Reported measurements

[measured] MgKP3O9 (benitoite type): unit cell = a = 6.61 Å, c = 9.77 Å
[measured] Zr0.6Hf0.4SiO4 (I41/amd, zircon): unit cell = a = 6.59 Å, c = 5.98 Å
[measured] AuZr3 (P42/mnm, sigma): unit cell = a = 10.58 Å, c = 5.53 Å
[measured] LaNi4.6Al0.4 (P6/mmm, CaCu5 type): unit cell = c = 4.03 Å
[measured] FeSi2 (P4/mmm, α): unit cell = a = 2.69 Å
[measured] CaTiO3 (orthorhombic perovskite, GdFeO3 type, nonstandard setting, c longest): unit cell = a = 5.38 Å, b = 5.44 Å, c = 7.64 Å
[measured] LuMn2O5 (298 K): unit cell = a = 7.23 Å, b = 8.42 Å, c = 5.66 Å
[measured] RhF3 (R-3c, VF3 type): unit cell = a = 4.87 Å, c = 13.58 Å
[measured] HBO2 (monoclinic, HBO2-II): unit cell = a = 7.13 Å, b = 8.85 Å, c = 6.77 Å
[measured] TiSe2: unit cell = c = 6 Å
[measured] PuGa (tetragonal): unit cell = a = 6.64 Å, c = 8.07 Å
[measured] Cu2HgGeS4 (orthorhombic, high-temperature modification): unit cell = c = 6.31 Å
[measured] FeS (P-62c, powder, troilite): unit cell = a = 5.97 Å, c = 11.76 Å
[measured] MgAl2(SO4)4(H2O)22 (pickeringite): unit cell = a = 6.17 Å, b = 24.2 Å, c = 20.8 Å
[measured] KNH2BH3: unit cell = a = 9.43 Å, b = 8.26 Å, c = 17.34 Å
[measured] Nb0.236Ti0.661Zr0.103 (Im-3m, β (bcc)): unit cell = a = 3.3 Å
[measured] SrGe0.76 (orthorhombic): unit cell = a = 13.38 Å, b = 4.84 Å, c = 18.52 Å
[measured] BaAl2O4 (P6322): unit cell = a = 10.44 Å
[measured] HfCo (powder, primitive cubic, mechanically alloyed): unit cell = a = 3.17 Å
[measured] LaMg2 (Fd-3m, Cu2Mg type (C15)): unit cell = a = 8.77 Å
[measured] AuPb2BiTe2S3 (buckhornite, orthorhombic): unit cell = b = 12.24 Å
[measured] NbBe3 (hR12): unit cell = a = 4.56 Å, c = 21.05 Å
[measured] TlDyTe2 (monoclinic): unit cell = a = 7.85 Å, b = 17.52 Å, c = 4.32 Å
[measured] CuFeS2 (powder, α-chalcopyrite, tetragonal): unit cell = a = 5.29 Å, c = 10.41 Å